Measured properties

As measured, CsPO2F2 (mean of 6 O, for Cs-O) is found to have a bond length of 3.17 Å. CaCl2(H2O)2 (Pbcn, for Ca-O) was studied experimentally, and its bond length equals 2.315 Å. As measured, Ag2H2P2O7 (Fddd, bridging P-O-P bond, for P-O) is found to have a bond length of 1.598 Å. Fe2B (tetragonal, for Fe-B) was studied experimentally, and its bond length equals 2.18 Å. Al (fcc, given as atomic diameter, for Al-Al) was studied experimentally, and its bond length equals 2.862 Å. As measured, CsNiF3 (high-pressure form, M-F within face-sharing octahedra, for Ni-F) is found to have a bond length of 2.034 Å. As measured, NaNH4SeO4(H2O)2 (II, Na(II)-O3', for Na-O, 148 K) is found to have a bond length of 2.39 Å. Cu(N3)2 (first azide ion, one bond, for N-N) was studied experimentally, and its bond length equals 1.146 Å. MgTl (Pm-3m, CsCl type, for Mg-Tl) was studied experimentally, and its bond length equals 3.14 Å. SmCl(OH)2 (P21/m, for Sm-O) was studied experimentally, and its bond length equals 2.332 Å. NaN3 (C2/m, α, for Na-N) was studied experimentally, and its bond length equals 2.44 Å. As measured, Tl2Ba2CaCu2O8 (2212, in-plane, to O1 site, for Cu-O, 160 K) is found to have a bond length of 1.9255 Å. As measured, BiVO4 (pucherite, shortest of several distances, for Bi-O) is found to have a bond length of 2.2 Å. As measured, CuAgS (stromeyerite, trigonal Cu site, third bond, for Cu-S) is found to have a bond length of 2.34 Å. K3AuO (for K-Au) was studied experimentally, and its bond length equals 3.71 Å. As measured, ICl (α, longer of two inequivalent intramolecular bonds, for I-Cl) is found to have a bond length of 2.44 Å. As measured, Au3LiNa2 (P63/mmc, ordered MgZn2 type, for Li-Na) is found to have a bond length of 3.248 Å. As measured, GaSb (for Ga-Sb) is found to have a bond length of 2.639 Å. HI3O8 (I=O in HOIO2 unit, first of two, for I-O) was studied experimentally, and its bond length equals 1.79 Å. MgS (F-43m, zincblende, for Mg-S) was studied experimentally, and its bond length equals 2.43 Å. As measured, (NH4)2SbCl5 (apical bond of square pyramid, for Sb-Cl) is found to have a bond length of 2.36 Å. As measured, Er5(BO3)2F9 (C2/c, shortest of three B-O distances, for B-O, 293 K) is found to have a bond length of 1.364 Å. Mg2B2O5 (mean B-O length, for B-O) was studied experimentally, and its bond length equals 1.36 Å. As measured, Fe3Al2Si3O12 (Ia-3d, garnet, X site, shorter of two sets of four, for Fe-O) is found to have a bond length of 2.22 Å.